Experimental results

## Cu (for Cu, 1273 K)
Experimental results
diffusion coefficient: 1.95e-09 cm²/s

## Cu2Se (superionic, self-diffusion, for Cu, 623 K)
Experimental results
diffusion coefficient: 2.5e-05 cm²/s

## Co0.103Ni0.314Fe0.583 (fcc, main ternary interdiffusion coefficient, Fe solvent-fixed frame, for Ni, 1588 K)
Experimental results
diffusion coefficient: 7.1e-10 cm²/s

## Fe0.8Ni0.2 (self-diffusion (tracer) coefficient in homogeneous alloy, for Fe, 1473 K)
Experimental results
diffusion coefficient: 1.1e-10 cm²/s

## Sn (I41/amd, β, for Sn, along a, 483.9 K)
Experimental results
diffusion coefficient: 9.3e-11 cm²/s

## Si (intrinsic, for Sn, 1488 K)
Experimental results
diffusion coefficient: 1.2e-13 cm²/s

## Fe (Armco iron, gas carburizing, for C, 1373 K)
Experimental results
diffusion coefficient: 4.5e-07 cm²/s

## TaSi2 (film, volume diffusion, for As, 973 K)
Experimental results
diffusion coefficient: 3e-17 cm²/s

## Si (amorphous, approximate, Sb-implanted layer, peak about 6 at.% Sb, during solid-phase epitaxy, for Sb, 848 K)
Experimental results
diffusion coefficient: 2.5e-15 cm²/s

## Cu0.983In0.017 (intrinsic diffusion coefficient, for Cu, 1005 K)
Experimental results
diffusion coefficient: 6.2e-11 cm²/s

## Al2O3 (polycrystal, 0.2 cation% Fe, oxygen fugacity about 1e5 Pa, for Al, 1623 K)
Experimental results
diffusion coefficient: 1.3e-13 cm²/s

## Zr (P63/mmc, α, for Ni, 1103 K)
Experimental results
diffusion coefficient: 8e-07 cm²/s

## Nb (α, host containing H at H/Nb = 0.03, for H, 393 K)
Experimental results
diffusion coefficient: 1.9e-05 cm²/s

## La0.6Ca0.4Co0.8Fe0.2O3 (tracer, oxygen-deficient (3-delta), pO2 70 kPa, for O, 1173 K)
Experimental results
diffusion coefficient: 3e-07 cm²/s

## VN (Fm-3m, polycrystal, rock-salt, chemical diffusion, for N, 1773 K)
Experimental results
diffusion coefficient: 2.5e-08 cm²/s

## Si (intrinsic, approximate, for B, 1173 K)
Experimental results
diffusion coefficient: 1.5e-15 cm²/s